Experimental results

[experimental] Pb12.65Sb11.35S28.35Cl2.65 (monoclinic): unit cell = a = 19.512 Å, b = 4.053 Å, c = 35.134 Å
[experimental] HoVO3 (orthorhombic, Pnma setting): unit cell = a = 5.614 Å, b = 7.626 Å, c = 5.303 Å
[experimental] Ba(Y0.5Pa0.5)O3 (perovskite, (NH4)3FeF6 structure): unit cell = a = 8.718 Å
[experimental] (Nb0.985Ti0.015)3Sn (Pm-3n, A15, 1.5 at.% Ti): unit cell = a = 5.29 Å
[experimental] MnP (orthorhombic): unit cell = a = 5.917 Å, b = 5.26 Å, c = 3.173 Å
[experimental] PrMg2: unit cell = a = 8.696 Å
[experimental] PbF2 (PbCl2 type (C23)): unit cell = a = 6.44 Å, b = 3.899 Å, c = 7.651 Å
[experimental] (H3O)Zn(H2O)2BP2O8(H2O) (hexagonal): unit cell = a = 9.604 Å, c = 15.297 Å
[experimental] CuAl(SO4)2Cl(H2O)14 (aubertite): unit cell = a = 6.288 Å, b = 13.239 Å, c = 6.284 Å
[experimental] Ni63.5P0.2Sn36.3 (P63/mmc, InNi2 type, Ni3Sn2 HT, composition from EDX/WDS, annealed at 700 °C, in multiphase sample): unit cell = a = 4.135 Å, c = 5.207 Å
[experimental] MnSi1.7361 (Nowotny chimney-ladder, incommensurate, Si subsystem of incommensurate composite, 298 K): unit cell = c = 2.515 Å
[experimental] Na2Si22O41(OH)8(H2O)6 (kenyaite): unit cell = a = 7.79 Å, b = 19.72 Å, c = 6.91 Å